Measured properties

As measured, Ni (linear fit of 1/chi, 500-850 C) is found to have a Curie-Weiss temperature of 650 K.